Reported measurements

Cd (from specific heat between 1/3 and 2/3 of theta, calorimetric) | measured | Debye temperature 165 K
Pt (low-temperature limit, calorimetric, 1 to 20 K) | measured | Debye temperature 229 K
Ba8Rh2.74Si42.61 (type-I clathrate, calorimetric) | measured | Debye temperature 398 K
YNi3.5Al1.5 (polycrystal, under 2% second phase, calorimetric) | measured | Debye temperature 473.1 K